Laboratory data

formula & method & Debye temperature [K] \\
\hline
RbBr (from specific heat between half and 1.5 times theta, calorimetric) & experiment & 132 \\